## NdO0.82F0.18FeAs
Experimental results
superconducting temperature: 50.5 K

## Ba2CaCu2O6 (0212, highest reported, nominal oxygen content)
Experimental results
superconducting temperature: 90 K

## Sr0.88Nd0.12CuO2 (P4/mmm, infinite layer, optimum doping)
Experimental results
superconducting temperature: 45 K

## TaC (stoichiometric TaC1.00)
Experimental results
superconducting temperature: 10.2 K

## PbSr2Y0.63Ca0.37Cu2O7 (film, 1212, zero resistance, quenched from 815 C, oxygen content nominal)
Experimental results
superconducting temperature: 48 K

## LiFeP (approximate, ambient pressure)
Experimental results
superconducting temperature: 6 K

## KOs2O6 (Fd-3m, β-pyrochlore, approximate)
Experimental results
superconducting temperature: 9.6 K

## ZrRhP (Pnma, C37 (Co2Si type))
Experimental results
superconducting temperature: 1.55 K